formula & method & unit cell \\
\hline
Ba0.9Sr0.1Ti2O5 (polycrystal) & experiment & a = 16.874 Å, b = 3.928 Å, c = 9.394 Å \\
Er (P63/mmc, hcp, 293 K) & experiment & a = 3.563 Å \\
Pb2Sb2S5 (monoclinic) & experiment & b = 13.75 Å \\
Cr1.5Fe0.2 (Pm-3m, ferchromide) & experiment & a = 2.882 Å \\
Ca0.961Zr0.850Ti2.169O7 (zirconolite) & experiment & a = 12.444 Å, b = 7.266 Å, c = 11.341 Å \\
BaSn2S4 (tetragonal) & experiment & a = 5.5 Å, c = 8.13 Å \\
Bi12Cl14 & experiment & a = 23.057 Å, b = 15.04 Å, c = 8.761 Å \\
Ca5(PO4)3F (fluorapatite, synthetic) & experiment & a = 9.372 Å, c = 6.886 Å \\
Ga (α, average of two determinations, 298 K) & experiment & a = 4.519 Å, b = 7.659 Å, c = 4.526 Å \\
YBa2Cu3O7 (orthorhombic, oxygen content given only as 7-x) & experiment & a = 3.821 Å, b = 3.885 Å, c = 11.676 Å \\
Co (fcc, phase stable above 417 C) & experiment & a = 3.544 Å \\
Cu5As2 (P63/mmc, koutekite, hexagonal) & experiment & a = 11.51 Å, c = 14.54 Å \\